Laboratory data

formula, source, unit cell
"PbTe (Fm-3m, altaite, synthetic material)", experimental, a = 6.439 Å
"FeSb (P63/mmc, B8)", experimental, "a = 4.09 Å, c = 5.15 Å"
Mn(NH3)6(BF4)2 (J1_1 type), experimental, a = 11.39 Å
"NdPd2P2 (I4/mmm, powder, ThCr2Si2 type)", experimental, "a = 4.124 Å, c = 9.878 Å"